Reported measurements

compound, source, unit cell
S2N2(SbCl5)2 (I-42d), measured, "a = 14.933 Å, c = 15.547 Å"
"Fe (γ, fcc, 1173 K)", measured, a = 3.64 Å
"PrGaO3 (perovskite, cubic or pseudocubic cell)", measured, a = 3.863 Å
"Li2Fe1.26Ti0.37O3.63 (Fm-3m, rock-salt)", measured, a = 4.15 Å